{"formula": "HgI2 (drift, 298 K)", "source": "experimental", "electron mobility [cm²/(V s)]": 97}
{"formula": "GaN (wurtzite, low doping, approximate, 298 K)", "source": "experimental", "electron mobility [cm²/(V s)]": 900}
{"formula": "GaAs (1.3e+17 carriers per cm³, n-type, Bridgman-grown, mainly silicon contaminated, 78 K)", "source": "experimental", "electron mobility [cm²/(V s)]": 4250}
{"formula": "AgIn5S8 (1.4e+18 carriers per cm³, spinel, Hall, 300 K)", "source": "experimental", "electron mobility [cm²/(V s)]": 4}